Laboratory data

compound & method & superconducting temperature [K] \\
\hline
Ta80Au20 (Pm-3n, A-15, approximate composition) & experiment & 0.55 \\
NbSe2 (layered) & experiment & 7 \\
Ga0.1NbSe2 (Ga-intercalated NbSe2) & experiment & 2.7 \\
(V0.96Ce0.04)3Si (Pm-3n, Cr3Si type) & experiment & 15.32 \\
V3Ga (Pm-3n, Cr3Si type, as-cast, not homogenized) & experiment & 13.1 \\
YBa2Cu3O7 (slightly oxygen-deficient, O7-x) & experiment & 93 \\
Tl2Ba2CaCu2O8 (film, Tl-2212, nominal composition) & experiment & 110 \\
TaS2 (2H, approximate) & experiment & 0.8 \\
Ba24Ge100 (P4132) & experiment & 0.24 \\
Ru0.45V0.55 (Pm-3m, B2) & experiment & 4 \\
Ir0.26Mo0.74 (Pm-3n, A15) & experiment & 9.6 \\
La (fcc (β)) & experiment & 6.3 \\
Tl2Ba2CaCu2O8 (Tl-2212, nominal formula, oxygen content slightly off-stoichiometric (y unspecified)) & experiment & 98 \\
URhGe (ambient pressure, approximate) & experiment & 0.3 \\
Nb3(Ge0.8Nb0.2) & experiment & 23.2 \\
C8RbHg0.7 (stage 2; Hg content approximate) & experiment & 1.41 \\
LaRu2Os2P12 (filled skutterudite, onset, HPHT-synthesised) & experiment & 7 \\
Tl2Ba2Ca0.75Y0.25Cu2O8 (ceramic, Tl-2212, nominal cations) & experiment & 55 \\
PdTe2 (P-3m1, CdI2 type) & experiment & 1.53 \\
Nd1.85Ce0.15CuO4 (oxygen-deficient) & experiment & 22 \\
Tl2Ba2Ca2Cu3O10 (oxygen content 10+x) & experiment & 120 \\
Sn (β (white), bct) & experiment & 3.722 \\
TiCo & experiment & 0.71 \\
NdO0.82F0.18FeAs & experiment & 50 \\
Ba0.6K0.4BiO3 (Pm-3m, cubic perovskite, onset, in 19 Oe field) & experiment & 29.8 \\
Ca0.93Nd0.07Fe2As2 (onset of upper of two transitions, non-bulk superconductivity) & experiment & 42 \\
Tl0.64K0.36Fe1.83Se2 (I4/mmm, ThCr2Si2 type, resistive midpoint; zero resistivity at 30 K) & experiment & 31.1 \\
MgB2 (film, 50 nm thick film) & experiment & 34.5 \\
Nb80Si20 (amorphous, film, as evaporated, before irradiation) & experiment & 4.7 \\
HfMo2 (Laves) & experiment & 0.07 \\
YSe (Fm-3m, NaCl type) & experiment & 2.5 \\
Ba2YCu3O7 (Pmmm, approximate; measured in mixed-phase sample, oxygen content about 7.0) & experiment & 94 \\